- Si3N4 (ceramic): breakdown field (lab-measured) 0.12 MV/cm
- SiC (P63mc, 4H, 298 K): breakdown field (lab-measured) 4 MV/cm
- SiO2 (amorphous, quartz glass fibre, 99.9% pure): breakdown field (lab-measured) 0.37 MV/cm
- Ge: breakdown field (lab-measured) 0.2 MV/cm